Values from experiment

| formula | elastic constant C44 [GPa], experimental |
|---|---|
| Na (90 K) | 5.9 |
| Mg3Al2Si3O12 (pyrope, garnet, 298 K) | 91.6 |
| NaCl | 12.81 |
| Cu (extrapolated to 0 K, 0 K) | 82 |
| Ca3Al2Si3O12 (grossular garnet, 300 K) | 102.9 |
| Mg2SiO4 (Fd-3m, ringwoodite, adiabatic, 298 K) | 126 |
| Hg (rhombohedral, 83 K) | 12.9 |
| HIO3 (293 K) | 18.4 |
| Nd (hexagonal, 298 K) | 15 |
| CdS (hexagonal, constant electric field) | 15.04 |
| V (Im-3m, bcc, 298 K) | 43.4 |
| Fe (α) | 116.4 |
| MgO (cubic, 298 K) | 156.13 |
| KCl | 6 |
| TiN (cubic) | 170 |
| Mg2SiO4 (wadsleyite, adiabatic, 298 K) | 112 |
| CoSi2 (film, 660 Å film on Si(100), fitted, 298 K) | 78 |
| VN (film, cubic, epitaxial single-crystal film on MgO(001), 1.2 um thick) | 138 |
| ZnTe (cubic, 298 K) | 31.15 |
| Ba2NaNb5O15 | 65 |
| Mo0.65Re0.35 (Im-3m, bcc, 300 K) | 135 |
| Nb | 29 |
| Gd (300 K) | 20.77 |
| HgTe (298 K) | 21.23 |
| InAs (4 K) | 39.24 |
| VC0.75 (film, 298 K) | 136 |
| Cd (P63/mmc, hcp, adiabatic, 300 K) | 20.25 |
| ZnO (hexagonal, constant electric field) | 42.47 |
| NiFe2O4 (Fd-3m, spinel, 298 K) | 81.2 |
| Ru (P63/mmc, hcp, adiabatic, 298 K) | 180.6 |
| C (graphite, from TA phonon dispersion slope) | 3.84 |
| Fe0.943O (cubic, 298 K) | 45.5 |